| compound | unit cell, measured |
|---|---|
| NdSBr (NdSBr type, monoclinic) | a = 6.94 Å, b = 6.91 Å, c = 7.05 Å |
| FeCr2O4 (Fd-3m, chromite) | a = 8.38 Å |
| PbCO3 (cerussite) | a = 5.19 Å, b = 8.44 Å, c = 6.15 Å |
| MoS2 (hexagonal MoS2 type) | a = 3.16 Å, c = 12.29 Å |